By experiment, one obtains for TiB2 (1273 K) a resistivity of 56 μΩ cm.

By experiment, one obtains for Cu0.925Au0.075 (80 wt% Cu, 350 K) a resistivity of 5.65 μΩ cm.